Experimental results

## Pt (metal-hydrogen bond energy per H atom, for H)
Measured results
heat of adsorption: 57 kcal/mol

## Ni ((100) face, atomic hydrogen, fourfold hollow site, relative to free H atom, for H)
Measured results
heat of adsorption: 63 kcal/mol

## Mo (film, constant with coverage, immobile layer, for O2, 296 K)
Measured results
heat of adsorption: 170 kcal/mol

## MnCl2 (zero surface coverage, for 2-chloropentane, 343 to 368 K)
Measured results
heat of adsorption: 11.7 kcal/mol

## Cr2O3 (isosteric, at zero coverage, for N2, 90 K)
Measured results
heat of adsorption: 8.2 kcal/mol

## K0.66Na0.26(AlO2)(SiO2)1.31 (zeolite X, zero coverage, evacuated at 400 C, partly decationized, for C2H4)
Measured results
heat of adsorption: 7.8 kcal/mol

## CoO (initial heat, fast chemisorption, for CO)
Measured results
heat of adsorption: 20 kcal/mol

## Ti (integral heat, almost independent of coverage, for CO)
Measured results
heat of adsorption: 150 kcal/mol

## Pd ((111) face, M-H bond energy, relative to free H atoms, derived from H2 desorption energy, for H)
Measured results
heat of adsorption: 62 kcal/mol

## Ni ((100) face, for CO)
Measured results
heat of adsorption: 26.1 kcal/mol

## Co ((0001) face, desorption energy, for CO)
Measured results
heat of adsorption: 25 kcal/mol

## C (powder, graphite, graphitized carbon black (Sterling MT), low coverage, for isopropylbenzene, 435 K)
Measured results
heat of adsorption: 13.2 kcal/mol

## EuCl2 (physisorption, 20 to 80 C, approximate, nearly coverage independent, for HCl)
Measured results
heat of adsorption: 4.5 kcal/mol

## C (graphite, graphitized carbon black, initial differential heat, approximate, for dioxane)
Measured results
heat of adsorption: 9.8 kcal/mol

## CoO (initial heat, reversible adsorption, for C2H4)
Measured results
heat of adsorption: 13 kcal/mol

## Pd ((110) face, initial, zero coverage, for CO)
Measured results
heat of adsorption: 40 kcal/mol